hafnium monoboride
Gap: 0 eV

vanadium monoboride
Gap: 0 eV